According to lab measurements, WC (mean coefficient, along a, 278 K) has a linear thermal expansion coefficient of 5.22 10⁻⁶/K. According to lab measurements, Au (1200 K) has a linear thermal expansion coefficient of 20.8 10⁻⁶/K. According to lab measurements, AgGaTe2 (I-42d, powder, chalcopyrite, average over axes, 301 K) has a linear thermal expansion coefficient of 9.12 10⁻⁶/K. According to lab measurements, Ta (75 K) has a linear thermal expansion coefficient of 4.2 10⁻⁶/K.